Reported measurements

- Cu (cubic, 298 K): elastic constant C12 (measured) 121 GPa
- Gd3Fe5O12 (Ia-3d, garnet, 298 K): elastic constant C12 (measured) 125 GPa
- MgAl2O4 (Fd-3m, spinel, natural crystal, adiabatic, before heat treatment, 999 K): elastic constant C12 (measured) 154 GPa
- InAs: elastic constant C12 (measured) 50 GPa
- CdS (greenockite, 298 K): elastic constant C12 (measured) 54 GPa
- KMg3AlSi3O10(OH)2 (phlogopite, natural crystal, monoclinic treated as hexagonal, 298 K): elastic constant C12 (measured) 32 GPa
- Cu (extrapolated to 0 K, 0 K): elastic constant C12 (measured) 125 GPa
- ZnSe (cubic, 298 K): elastic constant C12 (measured) 49 GPa
- NH4Br (solid, 260 K): elastic constant C12 (measured) 7.6 GPa